In the laboratory, Pu (polycrystal, α, cast metal, 298 K) shows a Young's modulus of 82 GPa.
In the laboratory, Bi2Se3 (film, on c-plane sapphire, approximate) shows a Young's modulus of 70 GPa.
In the laboratory, Ho shows a Young's modulus of 64.8 GPa.
In the laboratory, Sn (polycrystal, tetragonal) shows a Young's modulus of 48.47 GPa.
In the laboratory, Si3N4 (amorphous, film, PECVD) shows a Young's modulus of 210 GPa.
According to lab measurements, AlN (ceramic) has a Young's modulus of 276 GPa.
According to lab measurements, Zr0.9Y0.2O2.1 (cubic, static modulus, 10 mol% Y2O3, along [100], 298 K) has a Young's modulus of 327 GPa.
According to lab measurements, Si (film, polycrystalline film, 3.5 um thick, MUMPs process) has a Young's modulus of 157 GPa.
In the laboratory, PbTe shows a Young's modulus of 58 GPa.
According to lab measurements, Ni (from measured elastic compliance S11, along [100], 298 K) has a Young's modulus of 125 GPa.
In the laboratory, MgAl2O4 (spinel, 298 K) shows a Young's modulus of 260 GPa.
According to lab measurements, B4C (whisker, along its axis) has a Young's modulus of 490 GPa.